Values from experiment

| composition | diffusion prefactor D0 [cm²/s], experimental |
|---|---|
| Al0.9842Si0.001Zn0.0148 (polycrystal, for Zn, 673 to 837 K) | 0.4 |
| Co0.79Fe0.21 (for Co) | 0.54 |
| Zr (Im-3m, polycrystal, β, for P, 1223 to 1473 K) | 0.33 |
| CdTe (condition labelled I, undefined, for Te, 873 to 1173 K) | 8.54e-07 |
| NaCl (for Pb, 600 to 800 K) | 0.015 |
| Pb (above 420 K, for Cd) | 0.41 |
| Si (neutral vacancy component, for As) | 0.38 |
| Si (interstitial Ni, for Ni, 1073 to 1573 K) | 0.002 |
| Al0.9294Zn0.0706 (polycrystal, for Zn, 585 to 782 K) | 0.17 |
| Ni0.992Nb0.008 (for Ni, 1303 to 1503 K) | 0.12 |
| Si (for In, 1423 to 1515 K) | 19.4 |
| CdS (for Cd) | 3.4 |